Reported measurements

Researchers measured Cr (solid solution, combined ranges 140-162 and 1150-1600 C, for C) and found that its activation energy of diffusion is 1.1492 eV.

Researchers measured Be (for He, 873 to 1173 K) and found that its activation energy of diffusion is 2.2246 eV.

Researchers measured CdTe (p-type, Bridgman grown, for Se) and found that its activation energy of diffusion is 1.35 eV.

Researchers measured Si (nominally undoped, intrinsic at measurement temperatures, for H) and found that its activation energy of diffusion is 0.48 eV.

Researchers measured Fe (bcc, activation enthalpy of Snoek relaxation, interstitial solute jumps, for C) and found that its activation energy of diffusion is 0.83 eV.

When La0.9Sr0.1Ga0.8Mg0.2O2.85 (perovskite, tracer diffusion, for O) is measured, the activation energy of diffusion is 0.74 eV.

When Fe (bcc, for Fe) is measured, the activation energy of diffusion is 2.4501 eV.

Researchers measured Si (substitutional Au, vacancy mechanism, for Au) and found that its activation energy of diffusion is 2.06 eV.